Values from experiment

NiSO4(H2O)6 (in the basal plane, 298 K) by measurement -> static permittivity 6.2
Hf0.5Zr0.5O2 (film, mixed orthorhombic/tetragonal, 10 nm ALD film, oxygen-deficient (0.1 s ozone dose), 1 kHz, zero bias, 298 K) by measurement -> static permittivity 61
Ag0.4In1.6Te2.6 (298 K) by measurement -> static permittivity 16.5
InP (at 1 THz) by measurement -> static permittivity 12.33
Ga2O3 (C2/m, β, along c*, 298 K) by measurement -> static permittivity 10.9
Bi2Te3 (in the basal plane, 15 K) by measurement -> static permittivity 290
Pb0.95Sr0.05Zr0.25Ti0.375Mg0.125Nb0.25O3 (ceramic, poled, eps33 at constant stress) by measurement -> static permittivity 3856
MgAl2O4 (Fd-3m, ceramic, spinel, at 1 kHz) by measurement -> static permittivity 8.2